Experimental results

In the laboratory, Ta (heat of sublimation at 0 K, 0 K) shows a cohesive energy of 780 kJ/mol.

According to lab measurements, Ce (heat of sublimation at 25 C, 298 K) has a cohesive energy of 422.6 kJ/mol.

According to lab measurements, V (heat of atomization) has a cohesive energy of 515 kJ/mol.

In the laboratory, Rb (Im-3m, bcc, enthalpy of sublimation, 293.15 K) shows a cohesive energy of 87.5 kJ/mol.

According to lab measurements, Ce (standard enthalpy of atomisation) has a cohesive energy of 423 kJ/mol.

In the laboratory, AlCl3 (standard enthalpy of atomisation, 298 K) shows a cohesive energy of 1395.6 kJ/mol.

In the laboratory, Na (enthalpy of atomization at 25 °C, 298 K) shows a cohesive energy of 108 kJ/mol.

In the laboratory, Cs (Im-3m, bcc, enthalpy of sublimation) shows a cohesive energy of 78 kJ/mol.

According to lab measurements, Th (enthalpy of atomization at room temperature, 298 K) has a cohesive energy of 575 kJ/mol.

According to lab measurements, K (standard enthalpy of atomisation from standard state, not 0 K) has a cohesive energy of 89.62 kJ/mol.

According to lab measurements, Cs (standard enthalpy of atomization, 298 K) has a cohesive energy of 78 kJ/mol.

According to lab measurements, Ta (bcc, heat of atomization at 298 K, 298 K) has a cohesive energy of 775 kJ/mol.

In the laboratory, Rb (Im-3m, bcc) shows a cohesive energy of 80.9 kJ/mol.

In the laboratory, SiO2 (quartz, 0 K) shows a cohesive energy of 1851 kJ/mol.

In the laboratory, Pb (atomization enthalpy of standard state, 298 K) shows a cohesive energy of 195.1 kJ/mol.

According to lab measurements, Tl (enthalpy of atomisation at 298 K, from standard state, 298 K) has a cohesive energy of 182.21 kJ/mol.

According to lab measurements, C (atomisation enthalpy) has a cohesive energy of 716.68 kJ/mol.

According to lab measurements, Li (standard enthalpy of sublimation, not 0 K) has a cohesive energy of 159 kJ/mol.

According to lab measurements, Au (atomisation enthalpy at 298 K, 298 K) has a cohesive energy of 368.2 kJ/mol.

According to lab measurements, Sc (enthalpy of atomization from standard state, 298 K) has a cohesive energy of 378 kJ/mol.

According to lab measurements, Os (enthalpy of atomization at 25 C, 298 K) has a cohesive energy of 787 kJ/mol.

In the laboratory, Zn (atomisation enthalpy) shows a cohesive energy of 131 kJ/mol.

According to lab measurements, Si (standard enthalpy of vaporization to monatomic gas at 298 K, 298 K) has a cohesive energy of 450 kJ/mol.

In the laboratory, Na (standard enthalpy of sublimation) shows a cohesive energy of 108 kJ/mol.

In the laboratory, Te (trigonal, atomisation enthalpy at 298 K, 298 K) shows a cohesive energy of 194.6 kJ/mol.

In the laboratory, Rb (Im-3m, bcc, sublimation enthalpy) shows a cohesive energy of 82 kJ/mol.

According to lab measurements, Mg (standard enthalpy of atomisation at 298 K, 298 K) has a cohesive energy of 147.7 kJ/mol.

In the laboratory, Li (heat of atomization at 298 K, 298 K) shows a cohesive energy of 162 kJ/mol.

According to lab measurements, Be (heat of sublimation) has a cohesive energy of 320.54 kJ/mol.

According to lab measurements, Cu has a cohesive energy of 336.39 kJ/mol.

According to lab measurements, Zr (enthalpy of atomization at 298 K, from standard state, 298 K) has a cohesive energy of 608.8 kJ/mol.

According to lab measurements, Sc (sublimation enthalpy at 298 K, 298 K) has a cohesive energy of 377.8 kJ/mol.